In the laboratory, Fe2SiO4 (298 to 773 K) shows a linear thermal expansion coefficient of 9.48 10⁻⁶/K.

In the laboratory, Hf (P63/mmc, c.p.h., 100 K) shows a linear thermal expansion coefficient of 5.3 10⁻⁶/K.